Experimental results

Experiments find that C (diamond, approximate, 298 K) has an electron mobility of 1800 cm²/(V s).
Experiments find that C (Fd-3m, diamond, type I, field to 2 kV/cm, drift, 293 K) has an electron mobility of 2000 cm²/(V s).